Q: What effective paramagnetic moment has been measured for Er (P63/mmc, hcp, for Er)?
A: 9.8 μB.

Task: give the experimental result for Co(NH3)6Cl2 (for Co).
Answer: effective paramagnetic moment 5 μB

Task: give the experimental result for ReCl5 (Curie-Weiss fit, for Re, 90 to 290 K).
Answer: effective paramagnetic moment 2.3 μB

Q: What effective paramagnetic moment has been measured for HoN (for Ho)?
A: 11 μB.